- NaVO3: melting point (lab-measured) 630 °C
- NH3 (solid): melting point (lab-measured) -78 °C
- RhSb3 (incongruent): melting point (lab-measured) 900 °C
- SiO2 (quartz, metastable melting of quartz): melting point (lab-measured) 1423 °C
- TlF3 (under fluorine): melting point (lab-measured) 550 °C
- ZrRu2: melting point (lab-measured) 2000 °C
- Re5Si3: melting point (lab-measured) 1960 °C
- In2SnTe4 (incongruent): melting point (lab-measured) 610 °C
- Ca3Si2O7 (rankinite, incongruent): melting point (lab-measured) 1475 °C
- UO2Cl2 (orthorhombic): melting point (lab-measured) 578 °C
- K2CuCl4: melting point (lab-measured) 330 °C
- Cr(NO3)3(H2O)9: melting point (lab-measured) 66 °C